Laboratory data

- CuLi(PO3)3 (incongruent): melting point (experimental) 915 K
- NaI (Fm-3m, rocksalt): melting point (experimental) 935 K
- UO2: melting point (experimental) 3151 K
- NaCN (I): melting point (experimental) 836 K
- Hf: melting point (experimental) 2485 K
- MgTiO3 (incongruent): melting point (experimental) 1953 K
- Ga2Te3: melting point (experimental) 1085 K
- SrF2: melting point (experimental) 1710 K
- TaC (Fm-3m, B1): melting point (experimental) 4270 K
- AgBr: melting point (experimental) 701 K
- BaCa2Si3O9 (hexagonal, incongruent): melting point (experimental) 1595 K
- TiC: melting point (experimental) 3425 K